Values from experiment

NaCl (halite, 298.15 K) | measured | standard entropy 17.33 cal/(mol K)
CuFeS2 (298 K) | measured | standard entropy 29.87 cal/(mol K)
HfO2 (298 K) | measured | standard entropy 14.18 cal/(mol K)
KBr (298 K) | measured | standard entropy 22.96 cal/(mol K)
PbO (litharge, tetragonal, 298 K) | measured | standard entropy 15.6 cal/(mol K)
PbCO3 (298 K) | measured | standard entropy 31.1 cal/(mol K)
As2Se3 (crystalline, 298.15 K) | measured | standard entropy 46.5 cal/(mol K)
CdI2 (298 K) | measured | standard entropy 38 cal/(mol K)
SiC (hexagonal, 298.15 K) | measured | standard entropy 3.94 cal/(mol K)
Al (face-centered cubic) | measured | standard entropy 6.789 cal/(mol K)
Co3O4 | measured | standard entropy 27.3 cal/(mol K)
Mg3Si2O5(OH)4 (chrysotile, 298 K) | measured | standard entropy 52.9 cal/(mol K)
FeSi2.33 (α-lebeauite, 298 K) | measured | standard entropy 16.6 cal/(mol K)
NiFe2O4 (Fd-3m, trevorite, 298.15 K) | measured | standard entropy 31.5 cal/(mol K)
TaC0.99 (cubic, 298 K) | measured | standard entropy 10.1 cal/(mol K)
CaMoO4 (298 K) | measured | standard entropy 29.3 cal/(mol K)
ZnSO4(H2O) (298 K) | measured | standard entropy 34.779 cal/(mol K)
HfC0.968 (S298 - S0, without zero-point entropy, 298 K) | measured | standard entropy 9.43 cal/(mol K)
Ag2S (α, 298 K) | measured | standard entropy 34.8 cal/(mol K)
V (298 K) | measured | standard entropy 7.05 cal/(mol K)
C (graphite, 298 K) | measured | standard entropy 1.4 cal/(mol K)
Fe(OH)2 (precipitated, 298.15 K) | measured | standard entropy 21 cal/(mol K)
NiAl3 (orthorhombic, 298 K) | measured | standard entropy 26.45 cal/(mol K)
SnO (romarchite) | measured | standard entropy 13.66 cal/(mol K)